Values from experiment

Q: What isomer shift has been measured for Ta (dilute 57Co(57Fe) impurity in the bulk lattice; shift of K4Fe(CN)6 absorber relative to this source matrix, for Fe)?
A: -0.07 mm/s.

Q: What isomer shift has been measured for EuOBr (against Eu2O3, for Eu, 298 K)?
A: -0.29 mm/s.